Values from experiment

## Nb (bcc, 294 K)
Experimental results
Young's modulus: 110 GPa

## Ti (P63/mmc, polycrystal, hcp)
Experimental results
Young's modulus: 114.66 GPa

## TiC
Experimental results
Young's modulus: 450 GPa

## Cu (whisker, 2-10 micron)
Experimental results
Young's modulus: 124 GPa

## Ru
Experimental results
Young's modulus: 470 GPa

## Fe (derived from single-crystal elastic compliances, along [100])
Experimental results
Young's modulus: 125 GPa

## Al2O3 (sapphire)
Experimental results
Young's modulus: 365 GPa

## C (Fd-3m, diamond, at 273 or 293 K)
Experimental results
Young's modulus: 1035 GPa

## GeS4 (amorphous)
Experimental results
Young's modulus: 15.17 GPa

## Li
Experimental results
Young's modulus: 12 GPa

## Nb2O5 (film, sputtered)
Experimental results
Young's modulus: 85 GPa

## Cu (along [100])
Experimental results
Young's modulus: 66.6 GPa

## Ni (polycrystal, electrodeposited at 40 mA/cm2, sulfamate bath, in-plane tension)
Experimental results
Young's modulus: 155 GPa

## Al2O3 (R-3c, polycrystal, α, 298 K)
Experimental results
Young's modulus: 403.9 GPa

## MoS2 (film, suspended nanosheets, 5 to 25 layers, mean)
Experimental results
Young's modulus: 330 GPa

## Ni (298 K)
Experimental results
Young's modulus: 190 GPa

## MgO
Experimental results
Young's modulus: 293 GPa

## BN (ceramic, hexagonal, hot-pressed, anisotropic, parallel direction, 1273 K)
Experimental results
Young's modulus: 11.4 GPa

## Cu (rounded engineering value)
Experimental results
Young's modulus: 120 GPa

## Al (isotropic)
Experimental results
Young's modulus: 70.3 GPa

## Si (Fd-3m, (111) face, diamond structure)
Experimental results
Young's modulus: 169 GPa

## Ru (P63/mmc, hcp, annealed, 298 K)
Experimental results
Young's modulus: 431 GPa

## Pd (face-centered cubic)
Experimental results
Young's modulus: 124 GPa

## SiC (F-43m, β (3C), whiskers, along whisker axis)
Experimental results
Young's modulus: 480 GPa

## Sb (low reliability, 293 K)
Experimental results
Young's modulus: 54.9 GPa

## Al2O3 (R-3c, corundum, c-axis orientation 30°, along 30° to c)
Experimental results
Young's modulus: 379 GPa

## Y3Al5O12 (Ia-3d, ceramic, garnet)
Experimental results
Young's modulus: 308 GPa

## La
Experimental results
Young's modulus: 38.2 GPa

## W (hand-drawn wire, 0.03 mm)
Experimental results
Young's modulus: 392.27 GPa

## Ru0.46Zr0.54 (Pm-3m, film, B2 (CsCl type), as-deposited by cosputtering at 400 C, RuZr phase dominant, 1.2 nm composition modulation, nanoindentation, 298 K)
Experimental results
Young's modulus: 172 GPa

## Si
Experimental results
Young's modulus: 165 GPa

## Pb (thin rod)
Experimental results
Young's modulus: 16 GPa